Measured properties

Q: What thermal conductivity has been measured for GaAs (F-43m, zincblende)?
A: 0.5 W/(cm K).

Q: What thermal conductivity has been measured for Cu (293 K)?
A: 3.85 W/(cm K).

Q: What thermal conductivity has been measured for Mg (purity at least 99.9%, 80 K)?
A: 1.95 W/(cm K).

Q: What thermal conductivity has been measured for InAs (sample resistivity 0.0003 ohm cm)?
A: 0.315 W/(cm K).

Task: give the experimental result for Si3N4 (amorphous, film, LPCVD, 3000 nm thick).
Answer: thermal conductivity 0.032 W/(cm K)

Q: What thermal conductivity has been measured for Al2O3 (alumina substrate material)?
A: 0.33 W/(cm K).

Q: What thermal conductivity has been measured for Si (rounded guide value)?
A: 1.57 W/(cm K).

Q: What thermal conductivity has been measured for Al2O3 (R-3c, sapphire, 973 K)?
A: 0.11 W/(cm K).

Task: give the experimental result for Nb0.396Ti0.604 (4.2 K).
Answer: thermal conductivity 0.001 W/(cm K)

Q: What thermal conductivity has been measured for SiC (hexagonal)?
A: 0.85 W/(cm K).

Task: give the experimental result for Al2O3 (ceramic, 99 wt% Al2O3, 298 K).
Answer: thermal conductivity 0.314 W/(cm K)

Q: What thermal conductivity has been measured for Mo (bcc, 298 K)?
A: 1.43 W/(cm K).

Task: give the experimental result for GaAs (n+ heavily doped).
Answer: thermal conductivity 0.4 W/(cm K)

Task: give the experimental result for SiC (P63mc, 4H, in the basal plane, 298 K).
Answer: thermal conductivity 3.7 W/(cm K)

Q: What thermal conductivity has been measured for NaBr (Fm-3m, rocksalt, 298 K)?
A: 0.028 W/(cm K).

Task: give the experimental result for InSb (n-type, 300 K).
Answer: thermal conductivity 0.17 W/(cm K)